Reported measurements

Measurements on Mn3O4 (hausmannite) yield a Vickers hardness of 587 kgf/mm².
By experiment, one obtains for Pd (Fm-3m, fcc, 99.99% pure, vacuum annealed 3 h at 1570 K, 673 K) a Vickers hardness of 46 kgf/mm².
By experiment, one obtains for ZrO2 (ceramic) a Vickers hardness of 1700 kgf/mm².
By experiment, one obtains for Pt0.888Ti0.112 (solution treated at 1000 C, 3 wt% Ti) a Vickers hardness of 230 kgf/mm².